Laboratory data

compound & method & activation energy of diffusion [eV] \\
\hline
Si (intrinsic, for Sb) & experiment & 4.08 \\